| composition | Curie temperature [K], lab-measured |
|---|---|
| MnSi (P213, B20, long-wavelength helical ferromagnetic order) | 29.5 |